Experiment gives MgSiO3 (powder, enstatite) a unit cell of a = 18.218 Å, b = 8.818 Å, c = 5.176 Å.
Experiments find that SnTaS2 (hexagonal) has a unit cell of c = 17.442 Å.
Experiments find that Ca9Cd4Bi9 (Ca9Mn4Bi9 type) has a unit cell of a = 22.58 Å, b = 12.78 Å, c = 4.74 Å.
Experiments find that Tl2Ba2Ca2Cu3O10 (tetragonal) has a unit cell of a = 3.85 Å, c = 35.6 Å.